Laboratory data

According to lab measurements, PbF2 (Fm-3m, β (fluorite), to α (orthorhombic PbCl2 type), hydrostatic, sluggish) has a transition pressure of 0.4 GPa. According to lab measurements, Am (oF8-Pu type, to oP4-Am type, 298 K) has a transition pressure of 17 GPa. In the laboratory, InN (P63mc, wurtzite, to rock-salt structure) shows a transition pressure of 12.1 GPa. In the laboratory, SiO2 (α-quartz, to stishovite, under shock loading, approximate) shows a transition pressure of 23 GPa. In the laboratory, GaP (to high-pressure phase, inferred beta-Sn structure; under shock loading) shows a transition pressure of 22.9 GPa. In the laboratory, KI (Fm-3m, B1 (NaCl-type), to B2 (CsCl-type)) shows a transition pressure of 1.8 GPa. In the laboratory, H2O (ice I, to ice III, 248.15 K) shows a transition pressure of 0.2098 GPa. According to lab measurements, Br (molecular, to monatomic metal-like structure) has a transition pressure of 80 GPa. In the laboratory, Pa (body-centred tetragonal, to orthorhombic alpha-U structure) shows a transition pressure of 77 GPa. In the laboratory, SrO (Fm-3m, B1, to B2 (CsCl) structure) shows a transition pressure of 36 GPa. According to lab measurements, H2O (ice III, to ice V, at triple point with liquid, 256.164 K) has a transition pressure of 0.3501 GPa. In the laboratory, ZrW2O8 (P213, α, to orthorhombic γ phase (P2_12_12_1)) shows a transition pressure of 0.21 GPa.